Values from experiment

[experimental] BaTiO3 (perovskite, first-order, cubic to tetragonal): ferroelectric Curie temperature = 120 °C
[experimental] Bi4Ti3O12 (first-order, to tetragonal paraelectric phase): ferroelectric Curie temperature = 675 °C
[experimental] Na0.485K0.485La0.01Nb0.95Ta0.05O3 (ceramic): ferroelectric Curie temperature = 340 °C
[experimental] RbSr2Nb5O15: ferroelectric Curie temperature = 139 °C
[experimental] KH2AsO4: ferroelectric Curie temperature = -174 °C
[experimental] RbH3(SeO3)2: ferroelectric Curie temperature = -120 °C
[experimental] Bi2WO6 (approximate): ferroelectric Curie temperature = 950 °C
[experimental] CaBi4Ti3.95V0.05O15: ferroelectric Curie temperature = 791 °C
[experimental] Na0.5K0.5NbO3 (ceramic, Li-free end member of Li-substituted series): ferroelectric Curie temperature = 435 °C
[experimental] BaTiO3 (cubic above this temperature): ferroelectric Curie temperature = 120 °C
[experimental] Ba0.75Sr0.25TiO3 (approximate): ferroelectric Curie temperature = 40 °C
[experimental] Bi0.4625Na0.4625Ba0.075TiO3 (ceramic, 001-textured 74%, Bi4Ti3O12 template): ferroelectric Curie temperature = 235 °C
[experimental] K4Mn(CN)6(H2O)3: ferroelectric Curie temperature = -40.4 °C
[experimental] Bi0.485Na0.485Ba0.03TiO3 (film, permittivity peak at 100 kHz, sol-gel film): ferroelectric Curie temperature = 278 °C
[experimental] Bi4Ti2.95(Mn0.3333Nb0.6667)0.05O12 (ceramic): ferroelectric Curie temperature = 659 °C
[experimental] BaTiO3 (ceramic, 0.1 wt% Ho additive): ferroelectric Curie temperature = 128 °C
[experimental] BaTiO3 (tetragonal to cubic, on heating): ferroelectric Curie temperature = 121.4 °C
[experimental] Pb0.55Bi0.45Ti0.55Sc0.225Fe0.225O3 (ceramic, perovskite): ferroelectric Curie temperature = 440 °C
[experimental] K0.622Na0.378NbO3 (tetragonal-cubic transition, at 10 kHz): ferroelectric Curie temperature = 431 °C
[experimental] Pb(Zr0.384Ti0.416Zn0.02613Ni0.00653Li0.0105Mn0.02Nb0.12315Sb0.01368)O3 (ceramic): ferroelectric Curie temperature = 289.58 °C
[experimental] PbTiO3 (perovskite, cubic to tetragonal transformation): ferroelectric Curie temperature = 490 °C
[experimental] K0.455Na0.545NbO3 (tetragonal-cubic transition, at 10 kHz): ferroelectric Curie temperature = 435 °C
[experimental] Pb3NiNb2O9 (perovskite): ferroelectric Curie temperature = -150 °C
[experimental] Bi0.34Pb0.66Sc0.34Ti0.66O3 (film, perovskite, (100)-oriented sol-gel film): ferroelectric Curie temperature = 435 °C